## SrBr2 (298 K)
Experimental results
standard entropy: 143.6 J/(mol K)

## ZnS (F-43m, zinc blende, 298 K)
Experimental results
standard entropy: 58 J/(mol K)

## P (black, 298 K)
Experimental results
standard entropy: 22 J/(mol K)

## SiI4 (cubic, 298 K)
Experimental results
standard entropy: 258.2 J/(mol K)